Measured properties

Experiment gives KAl2(Si3Al)O10(OH)2 (muscovite, Fe3+ impurity on M2 site, for Fe, 298 K) a quadrupole splitting of 0.72 mm/s.
Experiments find that As2Se3 (Sn impurity probe, for Sn, 80 K) has a quadrupole splitting of 0.65 mm/s.